Zinc iron oxide is known to have a forbidden gap of about 1.9 eV. Iron germanium sulfide is a semiconductor. Its forbidden gap is 1.36 eV.